Reported measurements

[lab-measured] Cd (polycrystal, 25 g load): Knoop hardness = 21 kgf/mm²